Values from experiment

As measured, ZnSe (F-43m, zincblende, Cr2+-doped laser material, 300 K) is found to have a thermal conductivity of 18 W/(m K).

As measured, Ti (polycrystal, 200 K) is found to have a thermal conductivity of 24.5 W/(m K).